Measured properties

As measured, YBaCo2O5.52 (polycrystal, layered perovskite, tetragonal, Pechini, EDTA) is found to have a unit cell of a = 3.856 Å, c = 7.464 Å.